For B4C, E_g = 2.09 eV. What is the band gap of Mo3Al2C? It has none, as it is a metal.